Measured properties

compound	elastic constant C33 (lab-measured) [GPa]
CdS	93.8
Be	336.4
K2.89Li1.55Nb5.11O15 (tetragonal)	109
H2O (ice I, 270 K)	14.7
Nd	60.9